Reported measurements

BaTiO3 (on heating, etched crystal, after long anneal in paraelectric phase) was studied experimentally, and its ferroelectric Curie temperature equals 404 K. LiNbO3 (crystalline) was studied experimentally, and its ferroelectric Curie temperature equals 1483 K. BiFeO3 (approximate) was studied experimentally, and its ferroelectric Curie temperature equals 1100 K. BaZr0.08Ti0.92O3 (ceramic, perovskite, broad dielectric maximum) was studied experimentally, and its ferroelectric Curie temperature equals 331 K.